compound, source, linear thermal expansion coefficient [10⁻⁶/K]
"Cu (oxygen-free copper, 99.92% min, 273 to 373 K)", experimental, 17.6
In (273 to 373 K), experimental, 30.3